Measured properties

Q: What melting point has been measured for PbI2?
A: 410 °C.

Task: give the experimental result for CaBr2 (rhombic).
Answer: melting point 742 °C

Q: What melting point has been measured for Cu3Si (η (high-temperature, rhombohedral))?
A: 859 °C.

Q: What melting point has been measured for Eu(NO3)3(H2O)6 (melts in its water of crystallization, sealed tube)?
A: 85 °C.